Laboratory data

NdCo12B6 (against alpha-Fe foil, 18h site, doped with 0.5 wt% 57Fe, for Fe, 298 K) by measurement -> isomer shift 0.1 mm/s
KAuBr4(H2O)2 (relative to 197Au in Pt source, for Au, 4.2 K) by measurement -> isomer shift 0.67 mm/s
SbSI (against SnO2 (121Sn source), for Sb, 77 K) by measurement -> isomer shift -14 mm/s
FeTiO3 (R-3, ilmenite, relative to alpha-Fe, for Fe, 300 K) by measurement -> isomer shift 1.1 mm/s